Measured properties

HBO2 (α (cubic)) by measurement -> density 2.486 g/cm³
Ba3Fe26O41 (Z-type, X-ray density) by measurement -> density 5.33 g/cm³
CrBr3(H2O)6 ([Cr(H2O)4Br2]Br.2H2O isomer) by measurement -> density 2.49 g/cm³
Ba4(BN2)2O (orthorhombic, calculated from X-ray cell) by measurement -> density 5.081 g/cm³
Mn2TeO6 (P42/mnm, powder, trirutile) by measurement -> density 5.72 g/cm³
ScB2 (P6/mmm, AlB2 type, calculated from lattice constants) by measurement -> density 3.67 g/cm³
C (powder, graphite, synthetic graphite KS-15) by measurement -> density 2.255 g/cm³
Ca5Si6O16(OH)2(H2O)7 (Cc, tobermorite-14A, X-ray density) by measurement -> density 2.23 g/cm³